composition	reflectance (lab-measured) [%]
Fe2TiO4 (Fd-3m, at 589 nm, ulvöspinel, inverse spinel)	18.4
ZnCO3 (at 8000 nm, smithsonite)	11
Ta (at 12000 nm)	95
Ag5Te3 (P6/mmm, at 400 nm, stützite, R2, polished section)	43.8
Cr (film, at 4000 nm, electrodeposited, 100 um thick)	88
FeTiO3 (R-3, at 420 nm, ilmenite, maximum)	21
Cr (at 579 nm)	70
W (at 10000 nm)	98
Zn (at 1130 nm)	70
Al (at 308 nm)	92.5
HgS (at 540 nm, cinnabar, minimum)	28
Au (film, at 1500 nm, freshly evaporated mirror coating, normal incidence)	99
Al (film, at 1500 nm, freshly evaporated)	96.8
Ni (film, at 200 nm)	37.2
Cu3(CO3)2(OH)2 (at 1000 nm, azurite, mean over grain orientations, in air, unpolarised)	7.9
AgFe2S3 (argentopyrite, white light, in air, polished section)	35
ZnO (at 589 nm, zincite)	10
Pb21Sb23S55Cl (at 700 nm, dadsonite, R2, higher of two polarised values)	37.1
MnWO4 (P2/c, at 589 nm, hübnerite, lower of two polarisations)	13.65
Al (film, at 2000 nm, normal incidence, mirror coating)	97.8
Ag (film, at 400 nm, fresh vacuum-deposited surface)	94.8
Pt (film, at 630 nm)	76.4
Au2.89Ag0.29Hg1.99 (P63/mmc, at 534 nm, weishanite)	76.3
CuGaS2 (at 480 nm, gallite)	22.8